Measured properties

compound	density (lab-measured) [g/cm³]
Ga (α, orthorhombic, 293 K)	5.91